Laboratory data

Experiment gives Zr (for Fe, 1173 to 1673 K) a diffusion prefactor D0 of 0.0091 cm²/s.
Experiment gives Au (self-diffusion, for Au, 994 to 1239 K) a diffusion prefactor D0 of 0.02 cm²/s.
Experiment gives NbNi3 (pseudo-hexagonal, for Ni, 1405 to 1525 K) a diffusion prefactor D0 of 300 cm²/s.
Experiment gives Pr (P63/mmc, polycrystal, dhcp, for Co, 885 to 1039 K) a diffusion prefactor D0 of 0.047 cm²/s.
Experiments find that Mg (chemical diffusion, for La, 813 to 871 K) has a diffusion prefactor D0 of 0.022 cm²/s.
Experiments find that Zr (P63/mmc, α (hcp), for N) has a diffusion prefactor D0 of 0.3 cm²/s.
Experiment gives AuAg (tracer self-diffusion in alloy of approximately 1:1 composition, for Au) a diffusion prefactor D0 of 0.12 cm²/s.
Experiments find that Fe0.942Ni0.058 (polycrystal, for Ni, 1433 to 1663 K) has a diffusion prefactor D0 of 2.11 cm²/s.
Experiment gives PbS (for Ni, 473 to 773 K) a diffusion prefactor D0 of 17.8 cm²/s.
Experiments find that Mg (for Mg) has a diffusion prefactor D0 of 1 cm²/s.
Experiment gives Ti (Im-3m, β, for Co, 1673 to 1923 K) a diffusion prefactor D0 of 0.1 cm²/s.
Experiment gives Ag (for Zn) a diffusion prefactor D0 of 0.54 cm²/s.
Experiment gives Ti (polycrystal, β, second term (A2) of two-exponential fit, for Fe, 1193 to 1923 K) a diffusion prefactor D0 of 0.0078 cm²/s.
Experiment gives Ti0.9Fe0.1 (β, chemical diffusion, for Fe, 973 to 1573 K) a diffusion prefactor D0 of 0.77 cm²/s.
Experiment gives NaAlSiO4 (nepheline, for Na) a diffusion prefactor D0 of 0.012 cm²/s.
Experiments find that Zr (β, solid solution range, for N, 1193 to 1913 K) has a diffusion prefactor D0 of 0.015 cm²/s.
Experiments find that Fe (γ, chemical diffusion, 0.4 wt% C, for C, 1273 to 1473 K) has a diffusion prefactor D0 of 0.07 cm²/s.
Experiment gives Au (for Fe, 700 to 950 K) a diffusion prefactor D0 of 0.082 cm²/s.
Experiment gives W (polycrystal, for Fe, 1203 to 1513 K) a diffusion prefactor D0 of 11.5 cm²/s.
Experiment gives Ti (beta, second of two exponential terms, for Co, 1183 to 1923 K) a diffusion prefactor D0 of 2 cm²/s.
Experiments find that InP (film, out-diffusion from Fe-doped substrate into LPE layer, for Fe, 873 to 983 K) has a diffusion prefactor D0 of 680000 cm²/s.
Experiments find that Pb (for Pd, 480 to 860 K) has a diffusion prefactor D0 of 0.0038 cm²/s.
Experiments find that Fe (γ, for Fe, 1429 to 1623 K) has a diffusion prefactor D0 of 0.22 cm²/s.
Experiments find that Al2O3 (for Al, 1943 to 2178 K) has a diffusion prefactor D0 of 28 cm²/s.